Mo (physisorption, approximate, for Xe) was studied experimentally, and its heat of adsorption equals 8 kcal/mol.
As measured, ZnO (reduced catalyst surface, for CO, 273 to 293 K) is found to have a heat of adsorption of 21 kcal/mol.
As measured, Cs0.55Na0.37(AlO2)(SiO2)1.34 (zeolite X, zero coverage, evacuated at 400 C, partly decationized, for C2H4) is found to have a heat of adsorption of 7.7 kcal/mol.
As measured, Pt ((100) face, initial heat at zero coverage, for CO) is found to have a heat of adsorption of 32 kcal/mol.
As measured, Rh (gas phase adsorption, for H2) is found to have a heat of adsorption of 28 kcal/mol.
Fe (film, evaporated film, initial heat at zero coverage, for H2, 298 K) was studied experimentally, and its heat of adsorption equals 36 kcal/mol.
W (desorption energy, for O) was studied experimentally, and its heat of adsorption equals 147 kcal/mol.
As measured, W (desorption energy, dilute adlayer, for Kr) is found to have a heat of adsorption of 4.5 kcal/mol.
Ti (film, initial heat, for CO2, 298 K) was studied experimentally, and its heat of adsorption equals 187 kcal/mol.
As measured, Nb (film, initial heat, low coverage, evaporated film, for CO) is found to have a heat of adsorption of 132 kcal/mol.
As measured, Rh (initial differential heat, zero-coverage limit, for C2H4) is found to have a heat of adsorption of 50 kcal/mol.